Q: What melting point has been measured for Li4(OH)3Br (incongruent, peritectic temperature)?
A: 289 °C.

Task: give the experimental result for K2Au2GeS4 (incongruent).
Answer: melting point 490 °C

Task: give the experimental result for TaN.
Answer: melting point 3236 °C

Q: What melting point has been measured for Mg2SiO4 (forsterite)?
A: 1860 °C.

Q: What melting point has been measured for Ti3Al (ordered hcp)?
A: 1600 °C.

Task: give the experimental result for KH2PO4 (approximate).
Answer: melting point 253 °C

Task: give the experimental result for CeO2 (cubic).
Answer: melting point 2480 °C

Q: What melting point has been measured for Be4Pd3 (incongruent)?
A: 1200 °C.

Task: give the experimental result for Dy2O3.
Answer: melting point 2390 °C

Q: What melting point has been measured for SnS0.5Se0.5 (minimum of solid solution melting curve)?
A: 853 °C.

Task: give the experimental result for Cu (oxygen-free high-conductivity copper, 99.99+%).
Answer: melting point 1083 °C

Task: give the experimental result for FeO.
Answer: melting point 1360 °C

Task: give the experimental result for (ZrO2)0.92(Y2O3)0.08.
Answer: melting point 2700 °C

Q: What melting point has been measured for LaCl3(H2O)6?
A: 70 °C.

Task: give the experimental result for Mn4Al11 (incongruent).
Answer: melting point 1002 °C

Task: give the experimental result for TlH2PO4.
Answer: melting point 165 °C